Values from experiment

## AgF(H2O)2 (298 K)
Lab-measured results
formation enthalpy: -802 kJ/mol